Measured properties

formula & method & Curie-Weiss temperature [K] \\
\hline
FePt3 (Pm-3m, Cu3Au (L1_2) type, ordered, approximate) & experiment & -120 \\
Eu0.65Gd0.35Se (1e+21 carriers per cm³) & experiment & 28 \\